- Cu(IO3)2(H2O) (triclinic): density (experimental) 4.872 g/cm³
- Na0.75Ca0.25Al1.25Si2.75O8 (oligoclase): density (experimental) 2.65 g/cm³
- AuCl: density (experimental) 7.6 g/cm³
- XeF3Sb2F11 (triclinic): density (experimental) 3.98 g/cm³
- Al2O3 (ceramic, 99.5% Al2O3, below 0.5% porosity): density (experimental) 3.98 g/cm³
- Ca0.25Er3.75(Si2O7)Se2.75Cl0.25 (tetragonal, calculated from X-ray cell): density (experimental) 7.177 g/cm³
- (NH4)4Fe(CN)6(H2O)3 (298 K): density (experimental) 1.315 g/cm³
- Hg(CN)2 (tetragonal, 298 K): density (experimental) 4 g/cm³
- Cu (298 K): density (experimental) 8.85 g/cm³
- B4C (ceramic, commercial tile, bulk density): density (experimental) 2.5 g/cm³
- CdAl2Te4 (defect chalcopyrite, structure type marked uncertain): density (experimental) 5.1 g/cm³
- Hf (hexagonal): density (experimental) 13.1 g/cm³